Measured properties

| composition | density [g/cm³], experimental |
|---|---|
| Cu2S (P63/mmc, hexagonal chalcocite) | 5.79 |
| La0.95Dy0.05MnO3 (Pnma, polycrystal, orthorhombic Pbnm) | 6.865 |
| Pm (hexagonal, 298 K) | 7.22 |
| Pt (near STP) | 21.5 |
| Ca2VO4Cl (Pbcm, spodiosite) | 3.07 |
| I (rounded value, 298 K) | 4.9 |
| ZnO (P63mc, wurtzite, X-ray density) | 5.682 |
| KAlSi3O8 (microcline, natural, 99% Or, homogeneous) | 2.562 |
| ZnMn2O4 (I41/amd, hetaerolite, X-ray density) | 5.252 |
| GaSb4S6Se (orthorhombic) | 4.6 |
| HoAl | 6.892 |
| In3Pb4Bi7S18 (monoclinic) | 6.744 |
| KAlSi3O8 (orthoclase, given as specific gravity) | 2.6 |
| Np2C3 (I-43d, Pu2C3 type) | 12.785 |
| Tl2LaCl5 (3% Ce-doped) | 5.17 |
| U (γ, 1078 K) | 18.06 |
| NaHSO4(H2O) (monoclinic) | 2.1 |
| H2O (ice Ic (cubic)) | 0.92 |
| B (α-rhombohedral, 298 K) | 2.466 |
| WB (α) | 16 |
| ScCl3 | 2.38 |
| La2S3 (β) | 4.98 |
| BiOF (P4/nmm, zavaritskite, calculated from X-ray cell) | 9.21 |
| In4(P2S6)3 (monoclinic, low-temperature) | 3.24 |
| Ta | 16.76 |
| Mo5Si3 (tetragonal T1, from lattice constants) | 8.21 |
| PbWO4 (P21/c, raspite) | 8.5 |
| CsGa(H1.5AsO4)2(H2AsO4) (monoclinic, X-ray density) | 3.961 |
| MgO (ceramic, true density) | 3.58 |
| Fe2O3 | 5.12 |
| K2S2O3 (298 K) | 2.23 |
| Na2(UO2)2(PO4)2(H2O)8 (P4/nmm, sodium autunite, measured specific gravity, natural mineral) | 3.584 |